- Sr2As2O7 (P41, shortest As-O, As(3)-O(7) site pair, for As-O, 296 K): bond length (experimental) 1.616 Å
- FeB (single B chains, for B-B): bond length (experimental) 1.77 Å
- Ce(IO3)4H2O (I1 site, one of several bonds, for I-O): bond length (experimental) 1.81 Å
- CrSe (NiAs type, for Cr-Se): bond length (experimental) 2.6 Å